| composition | core-level binding energy [eV], measured |
|---|---|
| MoO3 (powder, 1s, Au 4f7/2 at 84.0 eV, for O, 77 K) | 529.9 |
| LaOCl (3d5/2 main line, relative to vacuum, for La) | 842.4 |
| Si3N4 (1s, C1s reference 284.6 eV, for N) | 397.5 |
| Ta (5p1/2, for Ta) | 42 |
| Ag2Cu2O3 (film, 2p1/2, sputtered at -60 V bias, for Cu) | 953.7 |
| Bi (4d3/2, for Bi) | 463.9 |
| Mn2B (powder, 3p, C 1s at 284 eV, for Mn) | 49.1 |
| Y0.70Ca0.30MnO3 (2p3/2, C 1s at 284.8 eV, for Ca) | 347.3 |
| Os (5s, for Os) | 84 |
| Se (3p3/2, relative to valence band top, for Se) | 160.7 |
| Os (M5 (3d5/2), for Os) | 1961 |
| (NH4)3Al(OH)6Mo6O18 (3d5/2, relative to C 1s = 285.0 eV, anhydrous sample, for Mo) | 233 |
| Cr (2s, relative to Fermi level, for Cr) | 695.7 |
| Au (4s, for Au) | 761.9 |
| Au (4p1/2, for Au) | 645 |
| PdCl2 (3d5/2, referenced to C 1s 285.0 eV, for Pd) | 338.1 |
| Cr (L3 (2p3/2), for Cr) | 574.5 |
| Au (4f7/2, for Au) | 83.96 |
| Mg2Cu (2s, relative to Fermi level, for Mg) | 88.8 |
| Na2TeO4 (3d5/2, for Te) | 577 |
| SiO2 (quartz, 2s, for Si) | 154.4 |
| Sc (3p3/2, for Sc) | 28.3 |
| Rb (4s, for Rb) | 30 |
| Y2O3 (1s, C 1s set at 284.9 eV, for O) | 529.3 |
| K3Al(OH)6Mo6O18(H2O)7 (2p3/2, relative to C 1s = 285 eV, sample preheated to 100 C in spectrometer, may be partly dehydrated, for K) | 293 |
| Cu (3p3/2, spectrometer calibration line, for Cu) | 74.9 |
| MoO3 (film, orthorhombic, 3d3/2, C 1s at 285.0 eV, for Mo) | 236.6 |
| Pb (4d5/2, for Pb) | 412 |
| Si2N2O (powder, 1s, for N) | 397.3 |
| AlF3 (R-3c, powder, α, 2p, charge reference C 1s 285 eV, for Al) | 76.7 |
| InP (3d5/2, In-P bond component, p-type, (100) surface without sulfide treatment, for In) | 444.7 |
| C (film, graphene, C 1s, few-layer graphene on Cu, 4 min CVD, for C) | 284.5 |